When Bi(NO3)3(H2O)5 (printed as specific gravity) is measured, the density is 2.83 g/cm³. When Ce (293 K) is measured, the density is 6.678 g/cm³. When Cr3C2 (theoretical (fully dense)) is measured, the density is 6.7 g/cm³. Researchers measured KGa(SO4)2(H2O)12 (alum) and found that its density is 1.895 g/cm³. Researchers measured LaNiO3 (perovskite, from unit-cell volume) and found that its density is 7.212 g/cm³. When TiB (orthorhombic, theoretical density) is measured, the density is 4.56 g/cm³. When TaB2 (hexagonal) is measured, the density is 12.54 g/cm³. Researchers measured NdB4 (tetragonal, theoretical density from lattice) and found that its density is 5.83 g/cm³. Researchers measured LiH (298 K) and found that its density is 0.769 g/cm³. When CeN (cubic, theoretical) is measured, the density is 8.09 g/cm³. Researchers measured Al (298 K) and found that its density is 2.704 g/cm³. When FeTiO3 (ilmenite, average for natural mineral samples) is measured, the density is 4.67 g/cm³.